By experiment, one obtains for Ag a microindentation hardness of 25 kgf/mm².
By experiment, one obtains for CrB2 (50 g load, 293 K) a microindentation hardness of 2250 kgf/mm².
Measurements on CoAsS (cobaltite, natural mineral, mean value) yield a microindentation hardness of 1200 kgf/mm².
Measurements on EuB6 (load 100 g) yield a microindentation hardness of 2660 kgf/mm².
By experiment, one obtains for CaB6 (Pm-3m, CaB6 type) a microindentation hardness of 2700 kgf/mm².
By experiment, one obtains for Cr4B (load 50 g) a microindentation hardness of 1240 kgf/mm².
Measurements on KCl0.15Br0.85 yield a microindentation hardness of 16.3 kgf/mm².
Measurements on NbAl3 (tetragonal) yield a microindentation hardness of 460 kgf/mm².